Measurements on XeF2 (tetragonal) yield a melting point of 129.03 °C.
By experiment, one obtains for Os a melting point of 3033 °C.
By experiment, one obtains for Na2HPO4(H2O)12 a melting point of 34.6 °C.
By experiment, one obtains for Ru a melting point of 2311 °C.
By experiment, one obtains for SrBiBO4 (incongruent) a melting point of 820 °C.
By experiment, one obtains for HAu(CN)4(H2O)3 a melting point of 50 °C.
Measurements on Sr2SnS5 (orthorhombic, incongruent) yield a melting point of 908 °C.
By experiment, one obtains for EuF2 a melting point of 1371 °C.
Measurements on Au(NO3)3(HNO3)(H2O)3 (melt decomposes) yield a melting point of 72 °C.
By experiment, one obtains for CsH2PO4 a melting point of 345 °C.
Measurements on UO2 (Fm-3m, fluorite, stoichiometric, congruent) yield a melting point of 2865 °C.
By experiment, one obtains for AuMg a melting point of 1150 °C.
Measurements on KY3F10 (Fm-3m, cubic) yield a melting point of 990 °C.
Measurements on TiBr4 (cubic) yield a melting point of 38.3 °C.
By experiment, one obtains for NaCl (rock salt) a melting point of 800 °C.
Measurements on KOH yield a melting point of 400 °C.